Measured properties

## Ge
Measured results
zone-centre TO phonon: 302 cm⁻¹